Measurements on SnO2 (film, solution-processed film on FTO, untreated surface, not vacuum-cleaned) yield a work function of 4.7 eV. Measurements on Cr yield a work function of 4.7 eV. By experiment, one obtains for W (Richardson plot value, 1200 to 2000 K) a work function of 4.5 eV. By experiment, one obtains for Al ((100) face) a work function of 4.2 eV. Measurements on Pt2Si (approximate mid-value of reported values) yield a work function of 5.6 eV. Measurements on Ag (Fm-3m, fcc) yield a work function of 4.7 eV. Measurements on Ni (film, before annealing, 77 K) yield a work function of 4.6 eV. Measurements on LuB12 (compact sample, effective value at 1900 K, 1900 K) yield a work function of 4.3 eV. By experiment, one obtains for Al a work function of 4 eV. Measurements on Fe yield a work function of 4.4 eV. By experiment, one obtains for CdTe a work function of 5.7 eV. By experiment, one obtains for Mo a work function of 4.5 eV. By experiment, one obtains for Fe (γ, relatively uncertain) a work function of 4.7 eV. By experiment, one obtains for Li a work function of 2.9 eV. By experiment, one obtains for GaP a work function of 4.8 eV. Measurements on Nb (thermionic, paired with emission constant A) yield a work function of 4 eV. By experiment, one obtains for TiSi2 a work function of 4.1 eV. By experiment, one obtains for Ge (value at 0 K) a work function of 4.8 eV. By experiment, one obtains for Au (polycrystal, clean surface, nominal value) a work function of 5.1 eV. Measurements on BaO (apparent, from Richardson plot) yield a work function of 1.5 eV. Measurements on GaAs ((111) face, 300 K) yield a work function of 4.3 eV. By experiment, one obtains for Au (W0 in W = W0 + alpha T, extrapolated to 0 K) a work function of 4.9 eV. Measurements on GaAs (film, (001) face, c(2x8) reconstruction, Fermi level pinned) yield a work function of 5.2 eV. By experiment, one obtains for Ca (approximate) a work function of 2.9 eV. Measurements on Cd yield a work function of 4.2 eV. By experiment, one obtains for Y a work function of 3 eV. Measurements on Ca24Al28O64 (2.3e+21 carriers per cm³, mayenite-type electride C12A7:e-, electride) yield a work function of 2.4 eV. By experiment, one obtains for Ti a work function of 4.2 eV. Measurements on Pd (Fm-3m, fcc) yield a work function of 5 eV. Measurements on ZnO yield a work function of 5.3 eV. Measurements on ZrC (2000 K) yield a work function of 3.6 eV. Measurements on In (average of many determinations) yield a work function of 3.8 eV.